Experimental results

composition & method & linear thermal expansion coefficient [10⁻⁶/K] \\
\hline
LiNbO3 (in the basal plane, 300 K) & experiment & 15.7 \\
BN (hexagonal, CVD material, along c, 293 K) & experiment & 40.5 \\